Reported measurements

Pb (ideal, residual resistivity subtracted, 150 K) by measurement -> resistivity 10 μΩ cm
WSi2 (film, approximate, codeposited or sputtered from sintered target, annealed) by measurement -> resistivity 70 μΩ cm
Al (523 K) by measurement -> resistivity 5.3 μΩ cm
MoB (I41/amd, α) by measurement -> resistivity 45 μΩ cm
Ta (corrected for thermal expansion, 2000 K) by measurement -> resistivity 79 μΩ cm
Cr2AlC (300 K) by measurement -> resistivity 72 μΩ cm
Tl (353 K) by measurement -> resistivity 21 μΩ cm
Gd (polycrystal, α, 298 K) by measurement -> resistivity 131 μΩ cm
Zn (hcp, 293 K) by measurement -> resistivity 5.9 μΩ cm
Al (bulk) by measurement -> resistivity 2.8 μΩ cm
Tb (polycrystal, α, 298 K) by measurement -> resistivity 115 μΩ cm
Ag0.597Pt0.403 (single-phase solid solution, 45 wt% Ag, approximate maximum of the series) by measurement -> resistivity 61 μΩ cm
C (graphite, Kish graphite, along a) by measurement -> resistivity 100 μΩ cm
TaC0.95 (γ) by measurement -> resistivity 34 μΩ cm
Mo2C (β, hexagonal) by measurement -> resistivity 71 μΩ cm
Nb (Im-3m, bcc, 293 K) by measurement -> resistivity 14 μΩ cm
Ag (ideally pure, 80 K) by measurement -> resistivity 0.29 μΩ cm
Nb0.95Ta0.05 (drawn wire, 300 K) by measurement -> resistivity 14 μΩ cm
TiB2 (298 K) by measurement -> resistivity 9 μΩ cm
Cs (273 K) by measurement -> resistivity 19 μΩ cm
Au0.5577Pd0.4423 (350 K) by measurement -> resistivity 19 μΩ cm
NiTi (martensite, approximate value) by measurement -> resistivity 70 μΩ cm
Nb (temperature probably about 25 C, 298 K) by measurement -> resistivity 14 μΩ cm
Cr (300 K) by measurement -> resistivity 13 μΩ cm
Ni (film, lowest reported thin-film value, 295 K) by measurement -> resistivity 6.7 μΩ cm
Ta (400 K) by measurement -> resistivity 17 μΩ cm
Ag (polycrystal, well annealed, 293 K) by measurement -> resistivity 1.6 μΩ cm
Ag (high purity, 298 K) by measurement -> resistivity 1.6 μΩ cm
Bi (273 K) by measurement -> resistivity 108 μΩ cm
Al (bulk) by measurement -> resistivity 3 μΩ cm
Ga (Cmce, polycrystal, alpha, 293 K) by measurement -> resistivity 15 μΩ cm
Ni0.759Cr0.220Mn0.021 (annealed 400 C 1 h, nominal composition converted from wt%) by measurement -> resistivity 107 μΩ cm